Reported measurements

C0.47H0.53 (amorphous, film, anode-mounted plasma-deposited a-C:H, optical absorption) was studied experimentally, and its optical gap equals 2.1 eV. As measured, NiO (film, SILAR film, as deposited, 10 nm crystallites) is found to have an optical gap of 3.3 eV.